[measured] Th(NO3)4(H2O)5 (water H2O(2), first H, for O-H): bond length = 0.97 Å
[measured] CdBr2 (CdCl2 type, for Cd-Br): bond length = 2.8 Å
[measured] V3Ge (Pm-3n, A15, for V-V): bond length = 2.4 Å
[measured] KH2PO4 (I-42d, tetragonal, shorter of two K-O distances, for K-O, 132 K): bond length = 2.8 Å